Measured properties

compound	core-level binding energy (lab-measured) [eV]
Mg(OH)2 (brucite, O 1s, for O)	532.2
FeP3 (2p3/2, for P)	129.6
B4C (B 1s, relative to Fermi level, for B)	186.1
Na2CO3 (Na 1s, for Na)	1071.5